Laboratory data

composition	defect level above the valence band (experimental) [eV]
GaAs (acceptor, Cu-related centre, <100> oriented, for Cu)	0.156
AlN (polycrystal, acceptor, (-/0) transition, for Fe)	3
SiC (F-43m, 3C, acceptor, shallow boron level, for B)	0.3
Si (acceptor, X centre, for Ga-C complex)	0.0563
Si (ion-implanted impurity, for Cu)	0.53
Si (donor, +/0, tetrahedral interstitial site, for interstitial Fe)	0.39
C (Fd-3m, film, diamond, acceptor, activation energy, B-doped 1-2e17 cm-3, for B)	0.37
Si (Ti-related level, for Ti)	0.31
Si (donor-acceptor level, plastically deformed crystal, attributed to edge-component dislocation cores, for dislocation)	0.42
GaAs (F-43m, zincblende, acceptor, for Cr)	0.79
Si (for Fe)	0.38
Ge (acceptor, singly charged state, for Mn)	0.16
Si (donor, the 1.014 eV luminescence centre, for complex of substitutional Cu with three interstitial Cu)	0.1
GaAs (film, hole trap from lattice mismatch, DLTS activation energy, for dislocation)	0.58
Si (hole trap, p-type, irradiated, for interstitial carbon-interstitial oxygen pair)	0.36
CdTe (film, acceptor, V_Cd-Cl_Te, CdCl2 treated without Cu, polycrystalline film in cell, for Cd vacancy-Cl complex (A-center))	0.16
C (Fd-3m, diamond, acceptor, activation energy, for B)	0.38
Cu2ZnSnS4 (film, acceptor, assigned by comparison with calculation, for Cu on Zn antisite)	0.113
Si (ion-implanted impurity, for Ba)	0.5
SiC (P63mc, 6H, acceptor, isolated substitutional, for B)	0.3
GaAs (hole trap HD1, p-type, for beta Ga(glide-set) dislocation)	0.37
GaAs (acceptor, neutral to singly ionized, substitutional metal site, for Ni)	0.2
GaAs (Cr-related centre HL1, hole emission activation energy, for Cr)	0.89
Ge (acceptor, singly charged A-, for Ni)	0.2
Si (double donor, interstitial, for Ta)	0.24
Ge (acceptor, second level, Sb-compensated, for Zn)	0.09
Ge (acceptor, singly charged A-, for Ni)	0.23
CdTe (single acceptor (0/-), for Cr)	1.3
GaAs (deep acceptor, for Ni)	0.345
Al0.12Ga0.88N (film, acceptor, activation energy, Mg concentration 3e18 cm-3, before irradiation, for Mg)	0.17
Si (donor, (0/+) transition, at Si(111)-SiO2 interface, for dangling bond (P_b center))	0.3
GaAs (acceptor, for Mn)	0.109